Task: give the experimental result for Cu0.581Ni0.419 (composition converted from weight %, 293.15 K).
Answer: thermal conductivity 22.7 W/(m K)

Task: give the experimental result for Pt (293 K).
Answer: thermal conductivity 69.92 W/(m K)

Task: give the experimental result for Ag (99.999%, annealed, 300 K).
Answer: thermal conductivity 400 W/(m K)

Task: give the experimental result for AgBiS2 (lattice part, n-type, 820 K).
Answer: thermal conductivity 0.48 W/(m K)

Task: give the experimental result for Al (polycrystal, >99.5% pure, annealed, 298 K).
Answer: thermal conductivity 231 W/(m K)

Q: What thermal conductivity has been measured for TiC (cubic fcc, 293 K)?
A: 17 W/(m K).

Q: What thermal conductivity has been measured for SiC (ceramic, 1773 K)?
A: 13.7 W/(m K).

Task: give the experimental result for SiC (6H, high purity, in the basal plane, 200 K).
Answer: thermal conductivity 900 W/(m K)